LuCo3B2 is metallic, so its energy gap is 0 eV.

CeCo2Si2 is a metallic conductor, and has no energy gap.